{"formula": "GaAs (double donor, 0/+ if isolated antisite, mid-gap level, for As antisite (EL2))", "source": "measured", "defect level above the valence band [eV]": 0.76}
{"formula": "GaP (film, hole trap, thermal activation energy, vapor-phase epitaxial, for Ni-related complex)", "source": "measured", "defect level above the valence band [eV]": 0.95}
{"formula": "Si (acceptor, optical ionisation energy, for In)", "source": "measured", "defect level above the valence band [eV]": 0.15}
{"formula": "SiC (P63mc, 4H, 0/- transition, X defect assigned to this complex, one of two values, for C vacancy with adjacent H)", "source": "measured", "defect level above the valence band [eV]": 1.9}
{"formula": "Ge (deep level, for Fe)", "source": "measured", "defect level above the valence band [eV]": 0.34}
{"formula": "Si (donor, probably interstitial, for Os)", "source": "measured", "defect level above the valence band [eV]": 0.3}
{"formula": "Si (double donor, interstitial, for Hf)", "source": "measured", "defect level above the valence band [eV]": 0.32}
{"formula": "GaAs (acceptor on Ga site, for Be)", "source": "measured", "defect level above the valence band [eV]": 0.03}
{"formula": "InSb (F-43m, acceptor, for Mn)", "source": "measured", "defect level above the valence band [eV]": 0.0095}
{"formula": "GaAs (film, hole trap in Be-doped p-type, beta-irradiated; proposed assignment, for As vacancy-As interstitial pair)", "source": "measured", "defect level above the valence band [eV]": 0.3}
{"formula": "Si (donor, 0/+ transition, for vacancy)", "source": "measured", "defect level above the valence band [eV]": 0.05}
{"formula": "Si (acceptor, substitutional on Si site, for B)", "source": "measured", "defect level above the valence band [eV]": 0.05}
{"formula": "Si (ion implanted, annealed above 500 C, for Si interstitial cluster)", "source": "measured", "defect level above the valence band [eV]": 0.33}
{"formula": "ZnO (acceptor, heavily doped, for N)", "source": "measured", "defect level above the valence band [eV]": 0.09}
{"formula": "Ge (acceptor, first hole, 0/-, for Au)", "source": "measured", "defect level above the valence band [eV]": 0.16}
{"formula": "SiC (P63mc, 6H, donor, V4+/V5+, approximate, for V)", "source": "measured", "defect level above the valence band [eV]": 1.6}
{"formula": "SiC (P63mc, 6H, acceptor, one of three split levels, for Al)", "source": "measured", "defect level above the valence band [eV]": 0.28}
{"formula": "Ge (acceptor, 0/-, substitutional, probably lowered by electric field, for Au)", "source": "measured", "defect level above the valence band [eV]": 0.14}
{"formula": "CdS (acceptor, on Cd site, for Cu)", "source": "measured", "defect level above the valence band [eV]": 1}
{"formula": "GaP (F-43m, zincblende, acceptor, Ga site, for Zn)", "source": "measured", "defect level above the valence band [eV]": 0.07}
{"formula": "Ge (Fd-3m, diamond, shallow acceptor, for In)", "source": "measured", "defect level above the valence band [eV]": 0.012}
{"formula": "ZnS (cubic, deep acceptor, W2+ on cation (Zn) site, for W)", "source": "measured", "defect level above the valence band [eV]": 2.5}
{"formula": "Ge (donor, D+, for Co)", "source": "measured", "defect level above the valence band [eV]": 0.083}
{"formula": "Si (0/+, interstitial Fe, for Fe-B pair)", "source": "measured", "defect level above the valence band [eV]": 0.1}